{"formula": "LiFePO4 (triphylite, against alpha-iron, natural mineral, high-spin Fe(II), for Fe)", "source": "experimental", "isomer shift [mm/s]": 1.218}
{"formula": "YbB12 (against TmAl2, 170Yb, for Yb, 4.2 K)", "source": "experimental", "isomer shift [mm/s]": 0.038}
{"formula": "(NH4)2SnBr6 (relative to SnO2, for Sn)", "source": "experimental", "isomer shift [mm/s]": 0.8}
{"formula": "Fe2O3 (powder, β, cubic, relative to metallic iron; single doublet fitted to two sites, for Fe, 298 K)", "source": "experimental", "isomer shift [mm/s]": 0.37}
{"formula": "YCoO3 (against K4Fe(CN)6·3H2O, for Fe, 78 K)", "source": "experimental", "isomer shift [mm/s]": 0.7}
{"formula": "CuFeS2 (chalcopyrite, relative to alpha-Fe, second of two fitted Fe sites, for Fe, 298 K)", "source": "experimental", "isomer shift [mm/s]": 0.387}
{"formula": "SbCl5 (relative to Ca121mSnO3 at 4.2 K, for Sb, 78 K)", "source": "experimental", "isomer shift [mm/s]": -3.56}
{"formula": "Mg0.668Mn0.332Fe2O4 (powder, against Co57 in stainless steel source, for Fe)", "source": "experimental", "isomer shift [mm/s]": 0.3}
{"formula": "Fe3O4 (powder, spinel, relative to alpha-Fe at room temperature, tetrahedral A site, for Fe, 298 K)", "source": "experimental", "isomer shift [mm/s]": 0.28}
{"formula": "EuFeO3 (against alpha-Fe, for Fe, 298 K)", "source": "experimental", "isomer shift [mm/s]": 0.35}
{"formula": "AuCN (relative to 197Au in Pt source, for Au, 4.2 K)", "source": "experimental", "isomer shift [mm/s]": 2.35}
{"formula": "Na5Fe3F14 (γ, relative to α-Fe at 300 K, for Fe, 293 K)", "source": "experimental", "isomer shift [mm/s]": 0.424}
{"formula": "FeF3 (relative to alpha-Fe, for Fe, 298 K)", "source": "experimental", "isomer shift [mm/s]": 0.48}
{"formula": "SrTiO3 (dilute Fe4+ impurity, as-doped crystal, vs sodium nitroprusside, for Fe)", "source": "experimental", "isomer shift [mm/s]": 0.15}
{"formula": "FeF2 (relative to stainless steel, for Fe, 300 K)", "source": "experimental", "isomer shift [mm/s]": 1.3}
{"formula": "K3SbCl6 (relative to 121Sb in SnO2, for Sb, 80 K)", "source": "experimental", "isomer shift [mm/s]": -17.8}